Values from experiment

KBr by measurement -> melting point 1007 K
TiN (δ, cubic) by measurement -> melting point 3220 K
HF (solid) by measurement -> melting point 190.09 K
H3PO4 (monoclinic) by measurement -> melting point 315.5 K
Sm(NO3)3(H2O)6 (congruent, melts in its water of hydration) by measurement -> melting point 341.2 K
NbSi2 (P6222, C40) by measurement -> melting point 2213 K
S by measurement -> melting point 386 K
SrF2 (Fm-3m, fluorite) by measurement -> melting point 1723 K
Na4CaSi3O9 (incongruent) by measurement -> melting point 1422 K
Sb2O3 by measurement -> melting point 927 K
AgGaS2 (tetragonal) by measurement -> melting point 1269 K
AlN (P63mc, wurtzite) by measurement -> melting point 3070 K
Y2O3 by measurement -> melting point 2710 K
LaPO4 (P21/c, monazite) by measurement -> melting point 2345 K
PF3 (triple point) by measurement -> melting point 122.01 K
Os (P63/mmc, hcp) by measurement -> melting point 3283 K